compound, source, melting point [°C]
InI3(NH3), measured, 141
SbI3 (trigonal), measured, 167
LiOH, measured, 471
"MoSi2 (tetragonal, approximate, some decomposition with silicon loss)", measured, 2000
CsNH2 (tetragonal), measured, 262
Be(NO3)2(H2O)4 (melts in its own crystal water), measured, 60
Li4ThCl8 (incongruent), measured, 452
K3Fe(SO4)3, measured, 618
N2O4 (solid), measured, -12
CdO, measured, 1400
Tb2O3, measured, 2303
"U6Ni (incongruent, peritectic)", measured, 790